Measured properties

Experiments find that Y3Fe3.66Ga1.34O12 (garnet, along [100], 300 K) has a saturation magnetostriction of -0.15 10⁻⁶.
Experiments find that Y3Fe5O12 (Ia-3d, polycrystal, garnet) has a saturation magnetostriction of -2 10⁻⁶.
Experiments find that Fe (from demagnetized state, depends on initial domain distribution, along [100]) has a saturation magnetostriction of 20 10⁻⁶.
Experiment gives Ni0.796Fe0.204 (furnace cooled, more nearly disordered, along [100], 298 K) a saturation magnetostriction of 7.9 10⁻⁶.
Experiment gives Tb0.6Dy0.4 (P63/mmc, hcp, under 7.4 MPa axial prestress, along b, 77 K) a saturation magnetostriction of 6400 10⁻⁶.
Experiment gives Fe2O3 (powder, γ, single-domain recording particles) a saturation magnetostriction of -5 10⁻⁶.
Experiments find that Fe (unalloyed, along [111], 298 K) has a saturation magnetostriction of -15.7 10⁻⁶.
Experiments find that Co0.4Fe0.6 (along [111]) has a saturation magnetostriction of 8.7 10⁻⁶.
Experiments find that Ni (longitudinal saturation value, crystalline pure Ni) has a saturation magnetostriction of -35 10⁻⁶.
Experiments find that Co (P63/mmc, hcp) has a saturation magnetostriction of -50 10⁻⁶.
Experiment gives Ni (approximate value) a saturation magnetostriction of -34 10⁻⁶.
Experiment gives Fe3O4 (typical value) a saturation magnetostriction of 40 10⁻⁶.
Experiment gives Ni (polycrystal, 300 K) a saturation magnetostriction of -37 10⁻⁶.
Experiments find that Li0.56Ti0.10Fe2.35O4 (spinel, along [111]) has a saturation magnetostriction of 4.3 10⁻⁶.
Experiments find that Ni0.56Fe2.44O4 (polycrystal) has a saturation magnetostriction of 0 10⁻⁶.
Experiment gives Tm3Fe5O12 (garnet, along [111], 298 K) a saturation magnetostriction of -5.2 10⁻⁶.